Laboratory data

Q: What Young's modulus has been measured for Zn (commercial purity, 298 K)?
A: 104.5 GPa.

Task: give the experimental result for TiN.
Answer: Young's modulus 429 GPa

Task: give the experimental result for Si3N4 (ceramic, pressureless sintered).
Answer: Young's modulus 300 GPa

Q: What Young's modulus has been measured for TiO2 (film, deposited in vacuum, 1e-6 mbar)?
A: 208.58 GPa.

Task: give the experimental result for LaFe4Sb12 (Im-3, skutterudite, 99% dense, 298 K).
Answer: Young's modulus 141 GPa

Q: What Young's modulus has been measured for V (wrought, annealed, 298 K)?
A: 138 GPa.

Task: give the experimental result for Al2O3 (α, whisker, along its axis).
Answer: Young's modulus 434 GPa

Q: What Young's modulus has been measured for SiC?
A: 485 GPa.

Q: What Young's modulus has been measured for Au (Fm-3m, fcc)?
A: 80.2 GPa.

Q: What Young's modulus has been measured for SiC (ceramic, pressureless sintered)?
A: 440 GPa.

Task: give the experimental result for Hf (Voigt-Reuss-Hill average from elastic constants).
Answer: Young's modulus 142.9 GPa

Q: What Young's modulus has been measured for Ag?
A: 79.3 GPa.

Q: What Young's modulus has been measured for NbC0.96 (preferred value, hot-pressed)?
A: 490 GPa.

Task: give the experimental result for Cu (electrolytic (ETP), typical value, 298 K).
Answer: Young's modulus 120 GPa

Q: What Young's modulus has been measured for Tb (low reliability)?
A: 57.5 GPa.

Q: What Young's modulus has been measured for Si3N4?
A: 360 GPa.

Task: give the experimental result for SiC (whisker, along its axis).
Answer: Young's modulus 620 GPa

Task: give the experimental result for Fe (bcc, derived from single-crystal elastic constants, along [111]).
Answer: Young's modulus 280 GPa

Q: What Young's modulus has been measured for Sm0.75Y0.25S (Fm-3m, NaCl type, along [111])?
A: 42.1 GPa.

Q: What Young's modulus has been measured for Ag (bulk reference value, conventional grain size)?
A: 80 GPa.

Task: give the experimental result for Mo (monofilament, along fibre).
Answer: Young's modulus 320 GPa

Q: What Young's modulus has been measured for Fe60Ni20B20 (amorphous, magnetically saturated, 298 K)?
A: 167 GPa.

Task: give the experimental result for Ag (293 K).
Answer: Young's modulus 73.6 GPa

Task: give the experimental result for C (graphite, whisker, along fibre axis).
Answer: Young's modulus 703 GPa